Laboratory data

Experiment gives PtS (P42/mmc, cooperite (B17), 298 K) a standard entropy of 55.1 J/(mol K).
Experiments find that Fe (298 K) has a standard entropy of 27.1 J/(mol K).
Experiment gives K2Cr2O7 (α, 298 K) a standard entropy of 291.2 J/(mol K).
Experiment gives MgB4 (powder, 298.15 K) a standard entropy of 51.923 J/(mol K).
Experiment gives Mg (P63/mmc, hcp, 298 K) a standard entropy of 32.7 J/(mol K).
Experiment gives Yb (298.15 K) a standard entropy of 59.87 J/(mol K).
Experiment gives VF4 (298 K) a standard entropy of 126 J/(mol K).
Experiment gives UO2(AsO3)2 (298.15 K) a standard entropy of 231 J/(mol K).